Measured properties

| composition | Young's modulus [GPa], measured |
|---|---|
| Ba8Ag5Si41 (clathrate, 298 K) | 122 |
| Ti0.6930Nb0.2401Zr0.0492Ta0.0178 (Im-3m, polycrystal, β (bcc), composition converted from wt%) | 63 |
| Mo0.969Nb0.031 (3 wt% Nb, 293 K) | 290 |
| Si3N4 (ceramic, structural ceramic of density 3.44 g/cm3) | 300 |
| W (drawn wire, 150-250 um diameter) | 392.27 |
| C (Fd-3m, film, diamond, CVD film, 60-170 um thick, 296 K) | 800 |
| Al2O3 (ceramic, 99.9% Al2O3, density 3.92 g/cm3) | 386 |
| Cd (P63/mmc, hcp) | 61.78 |
| Al (polycrystal, piping material, 533 K) | 58.6 |
| Mn0.466Cu0.534 (polycrystal, composition converted from 43Mn-57Cu wt%) | 112 |
| Cr (extracted whisker, about 1 wt% impurities, along [112], 298 K) | 276 |
| Sb (rhombohedral) | 78 |
| Al2O3 (R-3c, sapphire) | 365 |
| Cu (bulk) | 124 |
| NbTiZr (polycrystal, 298 K) | 88 |
| BN (polycrystal, drawn fibre, along fibre axis, stretched at 2000 °C) | 345 |
| Al2O3 (approximate, fully dense, 293 K) | 415 |
| Fe (bcc, along [111]) | 283 |
| SiO2 (amorphous, fused silica) | 69.63 |
| Ti0.51Nb0.11Zr0.38 (Im-3m, polycrystal, β (bcc)) | 38.8 |
| Pu | 96 |
| Ba3B6O12 | 30 |
| Al (polycrystal, cast) | 70 |
| Si3N4 (ceramic, hot-pressed, under 1% porosity, typical average value, 298 K) | 304 |